[experimental] La0.185Gd0.175Ca0.64MnO3 (300 K): unit cell = a = 5.354 Å, b = 5.369 Å, c = 7.537 Å
[experimental] NdSb (Fm-3m, NaCl type (B1)): unit cell = a = 6.31 Å
[experimental] CuGa2.5In2.5Se8 (film, sphalerite cell, spray-pyrolysed): unit cell = a = 5.76 Å
[experimental] Ce0.08Zr0.92O2 (ceramic, monoclinic, isothermal product, 4 h at 400 C; nominal composition): unit cell = a = 5.169 Å, b = 5.23 Å, c = 5.329 Å
[experimental] Co (P63/mmc, hcp): unit cell = a = 2.514 Å
[experimental] Er2Co3Ga9 (Y2Co3Ga9 type): unit cell = a = 12.714 Å, b = 7.34 Å, c = 9.375 Å
[experimental] Li0.5Mn0.2Al2.3O4 (spinel): unit cell = a = 7.97 Å
[experimental] Rb3CrF7 (P4/mbm, K3SiF7 type): unit cell = a = 8.084 Å, c = 5.902 Å
[experimental] Tb(Fe0.68Mo0.32)12 (I4/mmm, ThMn12 type): unit cell = a = 8.586 Å, c = 4.821 Å
[experimental] (UF4)2(H2O)5 (orthorhombic, Pnam setting): unit cell = a = 12.75 Å, b = 11.12 Å, c = 7.05 Å
[experimental] Mg2.11Al0.31Fe0.53Ti0.05Sb0.01BO5 (ludwigite): unit cell = a = 9.232 Å, b = 12.225 Å, c = 2.997 Å
[experimental] Ca3SiO5 (powder, M1, pseudo-orthohexagonal cell, 1253 K): unit cell = a = 12.333 Å, b = 7.137 Å, c = 25.442 Å
[experimental] YbBaCo4O7 (P63mc, hexagonal, swedenborgite type, 298 K): unit cell = a = 6.267 Å, c = 10.233 Å
[experimental] Ca3SiO5 (R3m, rhombohedral pseudo-structure, pseudo-cell, hexagonal axes; true structure has lower symmetry): unit cell = c = 25 Å
[experimental] CeAl12O18N (hexagonal): unit cell = a = 5.566 Å, c = 21.994 Å
[experimental] Al2Si2O5(OH)4 (kaolinite, natural, minor Fe and Cr, formed by alteration of fuchsite): unit cell = b = 8.96 Å